Laboratory data

- ThO2 (fluorite): formation enthalpy (measured) -292 kcal/mol
- BaO (298 K): formation enthalpy (measured) -139 kcal/mol